Researchers measured Al6Si2O13 (ceramic, mullite) and found that its Young's modulus is 227 GPa. Researchers measured MgAl2O4 (polycrystal, cubic, 293 K) and found that its Young's modulus is 271 GPa. When C (diamond, probably across crystal planes) is measured, the Young's modulus is 1210 GPa. When BN (polycrystal, h-BN, textured fibre, along fibre axis, basal planes aligned with axis, annealed at 1800 C in nitrogen) is measured, the Young's modulus is 285 GPa. Researchers measured Al2O3 (R-3c, sapphire, optical fiber) and found that its Young's modulus is 414 GPa. When ZnSe is measured, the Young's modulus is 70.3 GPa. Researchers measured Cu (Fm-3m, fcc, along [111]) and found that its Young's modulus is 194 GPa. Researchers measured Ni (average value, isotropic, 298 K) and found that its Young's modulus is 200 GPa. When MgO (Fm-3m, rock salt) is measured, the Young's modulus is 305 GPa. Researchers measured Pu (tension) and found that its Young's modulus is 107 GPa. Researchers measured CrN (nanocrystalline) and found that its Young's modulus is 340 GPa. Researchers measured SiO2 (quartz, grains in sandstone, orientation unknown, mean of fitted distribution peak, 298 K) and found that its Young's modulus is 108.9 GPa.